Experimental results

When GaP (under 30 atm) is measured, the melting point is 1460 °C.

When TiIr3 (Pm-3m, L1_2, incongruent (peritectic)) is measured, the melting point is 2320 °C.

When Ti (commercially pure, grade 2) is measured, the melting point is 1670 °C.

When O2 (γ) is measured, the melting point is -219 °C.

Researchers measured Tl9BiSe6 (I4/mcm, congruent) and found that its melting point is 519 °C.

Researchers measured CrCl3(H2O)6 (tetraaquadichloro isomer, dihydrate) and found that its melting point is 83 °C.

Researchers measured Mg (hexagonal) and found that its melting point is 651 °C.

Researchers measured TiO2 (P42/mnm, rutile) and found that its melting point is 1840 °C.

When Al2O3 is measured, the melting point is 2030 °C.

Researchers measured TaF5 and found that its melting point is 96 °C.

Researchers measured Cr (Im-3m, bcc) and found that its melting point is 1910 °C.

Researchers measured Na3PO4(H2O)12 and found that its melting point is 76 °C.

Researchers measured FeGa3 (CoGa3 type, incongruent (peritectic)) and found that its melting point is 824 °C.

Researchers measured K2W2O7 and found that its melting point is 650 °C.

Researchers measured Fe3O4 (magnetite) and found that its melting point is 1590 °C.

When Fe is measured, the melting point is 1540 °C.